Measured properties

Researchers measured Sb (N4,5 (4d), for Sb) and found that its core-level binding energy is 32 eV. Researchers measured Sn (3p3/2, for Sn) and found that its core-level binding energy is 715 eV. Researchers measured Ir (3p1/2, for Ir) and found that its core-level binding energy is 2909 eV. When ZnO (P63mc, film, wurtzite, 2p1/2, zinc-deficient film, for Zn) is measured, the core-level binding energy is 1044.5 eV. When PtSe2 (monolayer, Se 3d3/2, epitaxial on Pt(111), for Se) is measured, the core-level binding energy is 55.19 eV. Researchers measured C (Fd-3m, diamond, C 1s, bulk component, relative to Fermi level, for C) and found that its core-level binding energy is 284.7 eV. Researchers measured Sn3O4 (powder, triclinic, 3d3/2, Sn4+ component, C 1s at 284.8 eV, for Sn) and found that its core-level binding energy is 495.64 eV. When Li3PO4 (powder, β, 1s, C 1s at 284.7 eV, for O) is measured, the core-level binding energy is 531 eV. When SiC (P63mc, film, 1e+17 carriers per cm³, 6H, C 1s, at interface under thin Au film, n-type, referenced to Au 4f7/2 at 84.0 eV, for C) is measured, the core-level binding energy is 282.94 eV. Researchers measured Ga (film, 2p3/2, for Ga) and found that its core-level binding energy is 1116.8 eV. Researchers measured Na2SeO3 (Se 3p3/2, for Se) and found that its core-level binding energy is 164.1 eV. Researchers measured Ca (film, 2p3/2, metallic Ca film on SiO2, for Ca) and found that its core-level binding energy is 346.5 eV. When W (4p1/2, for W) is measured, the core-level binding energy is 490.8 eV. Researchers measured Ag0.91Au0.09 (3d5/2, for Ag) and found that its core-level binding energy is 368 eV. Researchers measured WO3 (film, 4f5/2, in passive film on Ni superalloy, for W) and found that its core-level binding energy is 37.5 eV. When Sb (3d5/2, C 1s at 284.5 eV, for Sb) is measured, the core-level binding energy is 528.3 eV. Researchers measured Yb (4p1/2, for Yb) and found that its core-level binding energy is 396 eV. Researchers measured KI (2p3/2, relative to conduction band bottom, for K) and found that its core-level binding energy is 296.2 eV. When Th2Eu2O7 (4f7/2, for Th) is measured, the core-level binding energy is 336.8 eV. When La0.9Ce0.1MnO3 (powder, perovskite, O 1s, lattice oxygen; nominal composition, A-site deficient, for O) is measured, the core-level binding energy is 529.6 eV. Researchers measured Cd (4d5/2, relative to top of filled bands, for Cd) and found that its core-level binding energy is 10.62 eV. Researchers measured K2PtCl6 (Pt 4f7/2, for Pt) and found that its core-level binding energy is 75.7 eV. When Pb (5p1/2, for Pb) is measured, the core-level binding energy is 104 eV. Researchers measured In2O (In photoelectron line, for In) and found that its core-level binding energy is 444 eV. When CaO (2p3/2, for Ca) is measured, the core-level binding energy is 346.8 eV. Researchers measured TiO2 (O 1s, for O) and found that its core-level binding energy is 530.1 eV. When BN (P63/mmc, hexagonal, 1s, relative to Fermi level, for B) is measured, the core-level binding energy is 190.6 eV. Researchers measured Tl (4f5/2, for Tl) and found that its core-level binding energy is 122.2 eV. Researchers measured KIO4 (powder, 2p3/2, relative to vacuum, charging-corrected with C 1s = 290.0 eV, for K) and found that its core-level binding energy is 298 eV. Researchers measured SnO2 (3d5/2, as received, for Sn) and found that its core-level binding energy is 486.5 eV. When Zn0.9Co0.1O (film, Zn 2p3/2, nominal composition, sputtered at 30 W, C 1s at 285 eV, for Zn) is measured, the core-level binding energy is 1022.4 eV. Researchers measured UO2 (4f5/2, for U) and found that its core-level binding energy is 391.3 eV.